Experimental results

Q: What elastic constant C13 has been measured for Nd (P63/mmc, α, double close-packed hexagonal, 300 K)?
A: 16.56 GPa.